Values from experiment

Experiment gives CaO (773 K) a linear thermal expansion coefficient of 11.8 10⁻⁶/K. Experiments find that CrB (298 K) has a linear thermal expansion coefficient of 12.15 10⁻⁶/K. Experiment gives In0.64Tl0.36 (50 wt% In, well-annealed alloy, provisional values, 200 K) a linear thermal expansion coefficient of 24.5 10⁻⁶/K. Experiments find that Po (250 K) has a linear thermal expansion coefficient of 23 10⁻⁶/K. Experiments find that BeAl2O4 (chrysoberyl, along principal axis 3 of 3) has a linear thermal expansion coefficient of 5.2 10⁻⁶/K. Experiment gives GaAs (film, in film plane, strained by Si(001) substrate, in the basal plane, 293 to 723 K) a linear thermal expansion coefficient of 3.46 10⁻⁶/K. Experiment gives TiC a linear thermal expansion coefficient of 7.86 10⁻⁶/K. Experiment gives Si (573 K) a linear thermal expansion coefficient of 3.6 10⁻⁶/K.